Measured properties

formula, source, ferroelectric Curie temperature [K]
"Pb(In0.5Nb0.5)O3 (monoclinic perovskite, relaxor)", lab-measured, 363
KH2PO4 (slightly first-order transition), lab-measured, 121
"H3OUO2PO4(H2O)3 (approximate; transition from superionic phase I to phase II, which appears ferroelectric)", lab-measured, 270
"BaTiO3 (perovskite, cubic Pm-3m to tetragonal P4mm transition)", lab-measured, 393
(NH4)2BeF4 (first-order transition from incommensurate phase), lab-measured, 177
"KNO3 (upper of two listed Curie temperatures, other 383 K)", lab-measured, 397
"Cu3B7O13Br (boracite, cubic -43m to orthorhombic mm2 transition)", lab-measured, 226
BiSI (first-order transition), lab-measured, 115
"Pb0.9Ba0.1(Zr0.5Ti0.5)O3 (ceramic, doped with 1% Nb2O5)", lab-measured, 536
"LiTaO3 (congruent composition, Li/Ta = 0.942)", lab-measured, 877
WO3, lab-measured, 223
PbTiO3 (cubic Pm-3m to tetragonal P4mm transition), lab-measured, 765
"CaMn7O12 (R-3, polycrystal, rhombohedral, magnetically induced polarisation)", lab-measured, 90
"SrTiO3 (perovskite, 18O isotope-substituted (SrTi18O3); ordinary 16O crystal stays paraelectric)", lab-measured, 24
TlInS2 (first-order lock-in transition from incommensurate phase), lab-measured, 202
Ba2KNb3.25Ta1.75O15 (tungsten bronze), lab-measured, 230
Nd0.55Y0.45MnO3 (polarisation along c), lab-measured, 24
"Bi0.7Ba0.3Fe0.7Ti0.3O3 (morphotropic phase boundary, composition approximate)", lab-measured, 645
BaTiO3 (cubic to tetragonal transition), lab-measured, 401
"HoMnO3 (P63cm, hexagonal)", lab-measured, 1375
"BaTiO3 (perovskite, cubic-tetragonal transition)", lab-measured, 393
Ba2NaNb5O15, lab-measured, 855
"PbFe0.5Nb0.5O3 (ceramic, perovskite, diffuse non-relaxor transition, tetragonal to cubic)", lab-measured, 383
Ba3CuTa2O9 (ceramic), lab-measured, 743
"LiNbO3 (undoped, congruent composition)", lab-measured, 1411
"Mg3B7O13Cl (boracite, first-order -43m to mm2 transition)", lab-measured, 538
Ba2.06Na0.88Nb5O15 (tungsten bronze), lab-measured, 853
SrBi2Nb2O9, lab-measured, 690
"Pb(Mn0.0333Nb0.0667Zr0.468Ti0.432)O3 (film, perovskite, sputtered 0.3 um film)", lab-measured, 582
"Ni3V2O8 (Cmce, spin-spiral induced ferroelectricity)", lab-measured, 6.3
"BaTiO3 (on cooling, etched crystal, after long anneal in paraelectric phase)", lab-measured, 402
Pb0.6Bi0.4Ti0.75Zn0.15Fe0.1O3 (perovskite), lab-measured, 978